Q: What reflectance has been measured for SnO2 (cassiterite, white light, natural mineral, mean value)?
A: 12 %.

Q: What reflectance has been measured for CaF2 (Fm-3m, at 60000 nm, fluorite, polished surface)?
A: 27 %.

Q: What reflectance has been measured for Ag4MnSb2S6 (P21/c, at 640 nm, samsonite, R2, higher value of anisotropic polished section)?
A: 27.4 %.

Q: What reflectance has been measured for MoS2 (at 580 nm, molybdenite, R1, lower of two polarisations)?
A: 20.6 %.